Experiment gives ZnS (sphalerite, 3s, C 1s at 285 eV, for Zn, 298 K) a core-level binding energy of 139.8 eV.
Experiments find that Ir (3d5/2, for Ir) has a core-level binding energy of 2041 eV.
Experiments find that Ho (4d, for Ho) has a core-level binding energy of 161 eV.
Experiments find that HgO (4f7/2, for Hg) has a core-level binding energy of 100.8 eV.
Experiment gives FeO (2p3/2, for Fe) a core-level binding energy of 710.3 eV.
Experiments find that Sm2SrAl2O7 (powder, 1s, Sr-O component, for O) has a core-level binding energy of 530.1 eV.
Experiments find that Y2O3 (3d5/2, for Y) has a core-level binding energy of 157 eV.
Experiment gives Cs11O3Rb7 (5p3/2, Cs in Cs11O3 cluster, for Cs) a core-level binding energy of 11.5 eV.